Reported measurements

CoAl2O4 (298 K) by measurement -> linear thermal expansion coefficient 5.6 10⁻⁶/K
Pb (293 K) by measurement -> linear thermal expansion coefficient 26 10⁻⁶/K
BaMgF4 (along c, 298 K) by measurement -> linear thermal expansion coefficient 20 10⁻⁶/K
HfScMo2VO12 (orthorhombic, Pbcn setting, along a) by measurement -> linear thermal expansion coefficient 5.6 10⁻⁶/K
LiAlSiO4 (ceramic, β-eucryptite, sample Li5-1, 298 to 673 K) by measurement -> linear thermal expansion coefficient -8.2 10⁻⁶/K
Nb (Im-3m, bcc (A2)) by measurement -> linear thermal expansion coefficient 7.1 10⁻⁶/K
Sc2(WO4)3 (orthorhombic, average macroscopic value, includes microstructural effects, 303 to 1073 K) by measurement -> linear thermal expansion coefficient -5.6 10⁻⁶/K
Al (273 to 373 K) by measurement -> linear thermal expansion coefficient 23 10⁻⁶/K
Ag (200 K) by measurement -> linear thermal expansion coefficient 18 10⁻⁶/K
Ba8Ga16Ge30 (clathrate type I, n-type, 100 to 400 K) by measurement -> linear thermal expansion coefficient 13 10⁻⁶/K
Al (>99.5% purity) by measurement -> linear thermal expansion coefficient 24 10⁻⁶/K
Mn3Ag0.5Co0.5N (Pm-3m, polycrystal, antiperovskite, negative expansion near magnetic transition, 300 to 320 K) by measurement -> linear thermal expansion coefficient -5 10⁻⁶/K
ThSiO4 (β, monoclinic, along b, 298 K) by measurement -> linear thermal expansion coefficient 2.9 10⁻⁶/K
Ca3Al2(SiO4)3 (Ia-3d, grossularite garnet, specimen 3, 313 K) by measurement -> linear thermal expansion coefficient 6.8 10⁻⁶/K
CuBiSe2 (above polymorphic transition at 260 C) by measurement -> linear thermal expansion coefficient 25 10⁻⁶/K
Hf by measurement -> linear thermal expansion coefficient 6 10⁻⁶/K
Se (hexagonal) by measurement -> linear thermal expansion coefficient 37 10⁻⁶/K
Os (powder, hexagonal, along a, 523 K) by measurement -> linear thermal expansion coefficient 4.5 10⁻⁶/K
Pu (Fddd, gamma, face-centered orthorhombic, high-temperature phase, not at room temperature) by measurement -> linear thermal expansion coefficient 35 10⁻⁶/K
Mg(OH)2 (brucite, along a, 300 to 650 K) by measurement -> linear thermal expansion coefficient 11 10⁻⁶/K
Zr (100 K) by measurement -> linear thermal expansion coefficient 3.9 10⁻⁶/K
Ti3SiC2 (mean) by measurement -> linear thermal expansion coefficient 9.1 10⁻⁶/K
Ir (373 K) by measurement -> linear thermal expansion coefficient 7 10⁻⁶/K
Al4.78Si1.22O9.61 (mullite, along c, 573 to 1273 K) by measurement -> linear thermal expansion coefficient 7 10⁻⁶/K